Nb3Pt was studied experimentally, and its unit cell equals a = 5.153 Å.
Pb4(CO3)2(SO4)(OH)2 (leadhillite) was studied experimentally, and its unit cell equals a = 9.104 Å, b = 20.792 Å, c = 11.577 Å.
ZrSiO4 (I41/amd, zircon) was studied experimentally, and its unit cell equals a = 6.607 Å.
ZrIr (Pm-3m, B2) was studied experimentally, and its unit cell equals a = 3.318 Å.